formula & method & hole mass [m_e] \\
\hline
In0.53Ga0.47As (F-43m, zinc blende, light holes, 300 K) & experiment & 0.051 \\
Ge (light holes, 298 K) & experiment & 0.04 \\